Laboratory data

Researchers measured Mg0.88Fe0.12SiO3 (enstatite (orthopyroxene), natural crystal, minor Ca and Al) and found that its unit cell is a = 18.28 Å, b = 8.83 Å, c = 5.2 Å.
Researchers measured Th2C3 (I-43d, body-centred cubic, synthesised at high pressure) and found that its unit cell is a = 8.553 Å.
When BiAlO3 (R3c, trigonal) is measured, the unit cell is a = 5.375 Å, c = 13.393 Å.
Researchers measured CaMgSi2O6 (powder, diopside) and found that its unit cell is a = 9.75 Å, b = 8.928 Å, c = 5.245 Å.
When TlPbI3 is measured, the unit cell is a = 4.625 Å, b = 14.885 Å, c = 11.857 Å.
When Ca14AlSb11 (tetragonal) is measured, the unit cell is c = 22.423 Å.
When (H3O)Fe3(SO4)2(OH)6 (hydronium jarosite, synthetic) is measured, the unit cell is a = 7.347 Å.
Researchers measured Ti5Si3 (P63/mcm, Mn5Si3 type) and found that its unit cell is a = 7.431 Å.
When Sn (tetragonal, 293 K) is measured, the unit cell is a = 5.82 Å, c = 3.18 Å.
Researchers measured NH4UF6 (orthorhombic) and found that its unit cell is a = 5.83 Å, b = 11.89 Å, c = 8.03 Å.
When V2F5 (tetragonal) is measured, the unit cell is a = 4.77 Å, c = 3.2 Å.
When ZrB12 (cubic) is measured, the unit cell is a = 7.408 Å.
Researchers measured CeZn3 (YZn3 type) and found that its unit cell is a = 6.644 Å, b = 4.627 Å, c = 10.437 Å.
Researchers measured CaPr0.5Ta0.5O3 (monoclinic perovskite) and found that its unit cell is a = 4.06 Å, b = 4.05 Å, c = 4.06 Å.
Researchers measured CuErPbS3 (orthorhombic) and found that its unit cell is c = 10.18 Å.
When Na0.6Mn2O4(H2O)1.5 (birnessite) is measured, the unit cell is a = 5.175 Å, b = 2.85 Å, c = 7.337 Å.
Researchers measured LuZn3 (powder, YZn3 type) and found that its unit cell is a = 6.65 Å, b = 4.3 Å, c = 9.974 Å.
When Fe0.94Ge0.06 (α solid solution, heat treated at 1000 C) is measured, the unit cell is a = 2.873 Å.
When Ti2Rh (I4/mmm, MoSi2 type) is measured, the unit cell is a = 3.078 Å, c = 9.882 Å.
When TiO2 (I41/amd, powder, anatase, sol-gel, annealed at 573 K, 17 nm crystallites, poorly crystallised) is measured, the unit cell is a = 3.795 Å, c = 9.566 Å.
When HgBa2Ca2Cu3O8 (Hg-1223) is measured, the unit cell is a = 3.857 Å, c = 15.7 Å.
Researchers measured Mn2SiO4 (tephroite (olivine), 298 K) and found that its unit cell is a = 4.91 Å, b = 10.6 Å, c = 6.26 Å.
When BaAl2O4 (nepheline type) is measured, the unit cell is a = 5.224 Å, c = 8.792 Å.
When Ba(Co0.5Re0.5)O3 (perovskite, (NH4)3FeF6 type) is measured, the unit cell is a = 8.086 Å.